Ni2SiO4 (Fd-3m, spinel, for Si-O) was studied experimentally, and its bond length equals 1.654 Å. As measured, SiO2 (P41212, α-cristobalite, shorter of two distances, for Si-O) is found to have a bond length of 1.602 Å. CuS (P63/mmc, covellite, Cu(1) site, three bonds, for Cu-S) was studied experimentally, and its bond length equals 2.19 Å. N(SCl)2(AlCl4) (P21/m, monoclinic, mean, first AlCl4 unit, for Al-Cl) was studied experimentally, and its bond length equals 2.129 Å. As measured, BaPdS2 (Cmcm, BaNiO2 type, shortest of several, for Ba-S) is found to have a bond length of 3.136 Å. Cu2O (for Cu-O) was studied experimentally, and its bond length equals 1.84 Å. UAl2Cu (I4/mmm, TiAl3 type, for Cu-Al) was studied experimentally, and its bond length equals 2.913 Å. Hf (P63/mmc, A3 (hexagonal closest-packed), for Hf-Hf) was studied experimentally, and its bond length equals 3.139 Å. As measured, ZrSiO4 (I41/amd, zircon, shorter of two Zr-O distances, for Zr-O) is found to have a bond length of 2.131 Å. As measured, CdTe (F-43m, zinc blende, for Cd-Te) is found to have a bond length of 2.805 Å. As measured, Ca3Si2O10H6 (afwillite, Si(2)-O(2), for Si-O) is found to have a bond length of 1.65 Å. As measured, Sc2V3Si4 (P41212, for Si-Si) is found to have a bond length of 2.42 Å. As measured, BaPb3 (R-3m, Mg3In type, for Pb-Pb) is found to have a bond length of 3.15 Å. As measured, Nb3Al (A15, within Nb chains, for Nb-Nb) is found to have a bond length of 2.59 Å. As measured, RbMnCl3(H2O)2 (Pcca, α, Cl(II) site, for Mn-Cl) is found to have a bond length of 2.531 Å. Ba0.3333Sr0.6667CuO2 (P4/mmm, powder, infinite-layer tetragonal, synthesised at 60 kb and 1050 C, poorly crystallised, for Cu-O) was studied experimentally, and its bond length equals 1.965 Å. Fe75P25 (amorphous, for P-Fe) was studied experimentally, and its bond length equals 2.38 Å. As measured, Mg2NF (I41/amd, powder, tetragonal, for Mg-F) is found to have a bond length of 2.121 Å. Cs3Cr2Cl9 (hexagonal, longer of two Cr-Cl distances, for Cr-Cl) was studied experimentally, and its bond length equals 2.52 Å. As measured, CoSb2 (P21/c, arsenopyrite type, for Sb-Sb, 298 K) is found to have a bond length of 2.857 Å. As measured, InCl (yellow alpha, distorted NaCl, In(II)-In(IV) sites, mean of three shortest, for In-Cl) is found to have a bond length of 2.91 Å. As measured, Cs (Im-3m, bcc, for Cs-Cs, 173 K) is found to have a bond length of 5.264 Å. As measured, Bi12GeO20 (shortest Bi-O distance, for Bi-O) is found to have a bond length of 2.08 Å. As measured, MgCO3 (R-3c, calcite type, for Mg-O) is found to have a bond length of 2.102 Å. Mo6Br12(H2O)2 (I4/m, tetragonal, for Mo-O) was studied experimentally, and its bond length equals 2.19 Å. As measured, MnSe2 (Pa-3, pyrite, for Mn-Se, 298 K) is found to have a bond length of 2.7 Å. As measured, Eu5Sn3S12 (Pmc21, shortest bond at Sn(1) site, for Sn-S) is found to have a bond length of 2.51 Å. As measured, LaGdCuO4 (in-plane Cu-O distance in CuO2 sheet, for Cu-O, in the basal plane) is found to have a bond length of 1.936 Å. Co2N (oP6, for Co-N) was studied experimentally, and its bond length equals 1.88 Å. EuPd3S4 (Pm-3n, powder, NaPt3O4 type, for Pd-S) was studied experimentally, and its bond length equals 2.36 Å. NaAl2(AlSi3)O10(OH)2 (P3112, paragonite-3T, mean over tetrahedral site T(1), about Si0.99Al0.01, for Si-O) was studied experimentally, and its bond length equals 1.609 Å. BeSiN2 (wurtzite superstructure (oP16), for Be-N) was studied experimentally, and its bond length equals 1.755 Å.